Experimental results

compound	longitudinal speed of sound (lab-measured) [km/s]
BaO (Fm-3m, rock salt, adiabatic, Hill average of single-crystal constants, 298 K)	4.523
CaF2 (fluorite, isotropic polycrystalline average)	6.68